Reported measurements

[measured] PuS (298 K): heat capacity = 14.6 cal/(mol K)
[measured] K (298 K): heat capacity = 7.5 cal/(mol K)
[measured] Na (298 K): heat capacity = 6.7 cal/(mol K)
[measured] SiC (β cubic, 298 K): heat capacity = 6.4 cal/(mol K)
[measured] PbO2 (298 K): heat capacity = 14.608 cal/(mol K)
[measured] KH2AsO4 (289 to 319 K): heat capacity = 32 cal/(mol K)
[measured] CuFe2O4 (298 K): heat capacity = 35.52 cal/(mol K)
[measured] P (red, 298 K): heat capacity = 5.112 cal/(mol K)
[measured] PbF2 (273 to 307 K): heat capacity = 17.69 cal/(mol K)
[measured] CdCr2S4 (Fd-3m, spinel, Cp, 298.15 K): heat capacity = 38.07 cal/(mol K)
[measured] SiO2 (tridymite (low-temperature form), 298 K): heat capacity = 10.66 cal/(mol K)
[measured] GeTe (298 K): heat capacity = 12.394 cal/(mol K)
[measured] V2O4 (α, 298 K): heat capacity = 27.96 cal/(mol K)
[measured] TiB2 (293 K): heat capacity = 10.57 cal/(mol K)
[measured] Sm: heat capacity = 6.8 cal/(mol K)
[measured] K2ZnCl4 (mean over range, 286 to 319 K): heat capacity = 43.4 cal/(mol K)
[measured] Bi (298 K): heat capacity = 6.107 cal/(mol K)
[measured] MgCO3 (298 K): heat capacity = 18.055 cal/(mol K)
[measured] NiO (298 K): heat capacity = 10.6 cal/(mol K)
[measured] ZrCl2 (298 K): heat capacity = 17.603 cal/(mol K)
[measured] Mg2P2O7 (298 K): heat capacity = 42.53 cal/(mol K)
[measured] CaUO4 (α, 298 K): heat capacity = 31.178 cal/(mol K)
[measured] EuB6 (293 K): heat capacity = 21.45 cal/(mol K)
[measured] Nd (α, 298 K): heat capacity = 6.552 cal/(mol K)
[measured] NbC (298 K): heat capacity = 8.92 cal/(mol K)
[measured] Ca2P2O7 (SOL-A, 298 K): heat capacity = 44.876 cal/(mol K)
[measured] Fe (α, 298 K): heat capacity = 5.966 cal/(mol K)
[measured] Mg(NO3)2 (298 K): heat capacity = 33.9 cal/(mol K)
[measured] Au (mean over 0-100 C, 273 to 373 K): heat capacity = 6.22 cal/(mol K)
[measured] Al (293 K): heat capacity = 5.72 cal/(mol K)
[measured] Ce2(SO4)3(H2O)5 (273 to 319 K): heat capacity = 131.6 cal/(mol K)
[measured] SmN (293 K): heat capacity = 10.866 cal/(mol K)